By experiment, one obtains for Si (film, polycrystalline CMOS gate poly-Si film) a thermal conductivity of 18 W/(m K).
Measurements on SiO2 (amorphous, silica glass, clear silica glass, near room temperature) yield a thermal conductivity of 1.4 W/(m K).
By experiment, one obtains for HfC (ceramic, 298 K) a thermal conductivity of 22.3 W/(m K).
By experiment, one obtains for WC a thermal conductivity of 84.02 W/(m K).
By experiment, one obtains for Mg2SiO4 (at theoretical density, 373 K) a thermal conductivity of 5.38 W/(m K).
Measurements on Cd (distorted hexagonal, 273 K) yield a thermal conductivity of 98 W/(m K).
Measurements on Ca (298 K) yield a thermal conductivity of 203.34 W/(m K).
Measurements on C (Fd-3m, polycrystal, diamond, CVD, in film plane (X,Y)) yield a thermal conductivity of 1400 W/(m K).
Measurements on Cu0.706Zn0.294 (70% Cu-30% Zn brass, taken as weight percent, 298 K) yield a thermal conductivity of 120 W/(m K).
Measurements on Au (300 K) yield a thermal conductivity of 317.7 W/(m K).
Measurements on SrF2 (undoped) yield a thermal conductivity of 8 W/(m K).
Measurements on TiB2 (P6/mmm, highest literature value, may be lowered by porosity and impurities) yield a thermal conductivity of 120 W/(m K).
Measurements on Ti (P63/mmc, α, close-packed hexagonal, 33 K) yield a thermal conductivity of 11.4 W/(m K).
By experiment, one obtains for Al2O3 (ceramic, full density) a thermal conductivity of 29 W/(m K).
Measurements on Ti (323 K) yield a thermal conductivity of 21.8 W/(m K).
Measurements on Sm (273 K) yield a thermal conductivity of 13 W/(m K).